CoP (MnP type, for Co-P) by measurement -> bond length 2.3 Å